Laboratory data

composition & method & band gap [eV] \\
\hline
GaAs (0 K) & experiment & 1.53 \\
GaAs (chromium-compensated) & experiment & 1.42 \\
CaFe2O4 & experiment & 1.9 \\
TiO2 (Pbca, brookite) & experiment & 3.0 \\
PbTe (direct, at L point, 77 K) & experiment & 0.22 \\
CdS (hexagonal, 300 K) & experiment & 2.49 \\
ZnTe (extrapolated to 0 K, Varshni fit, 0 K) & experiment & 2.39 \\
GaAs (low-temperature (0 K) value, listed with Varshni parameters) & experiment & 1.52 \\
Si (indirect, bulk) & experiment & 1.1 \\
Te (bulk) & experiment & 0.34 \\
GaP (F-43m, zincblende, approximate value) & experiment & 2.24 \\
Na2Hg3Si2S8 (tetragonal) & experiment & 2.86 \\
BaSnO3 (cubic, indirect, undoped, optical absorption) & experiment & 2.95 \\
NaF (direct) & experiment & 11.5 \\
YTiO3 (Mott insulator, optical reflectivity) & experiment & 1.0 \\
MgO (Fm-3m, rocksalt, direct) & experiment & 7.5 \\
BaTiO3 (n-type electrode) & experiment & 3.3 \\
HgO & experiment & 2.48 \\
Li2ZnSnS4 & experiment & 2.87 \\
SiO2 (amorphous, photoconductivity) & experiment & 9.3 \\
Si (weakly doped float-zone material, 300 K) & experiment & 1.12 \\
SiC (F-43m, 3C, approximate) & experiment & 2.36 \\
GaSe & experiment & 2.03 \\
Nd9.5Sn1.8S16 (cubic) & experiment & 2.0 \\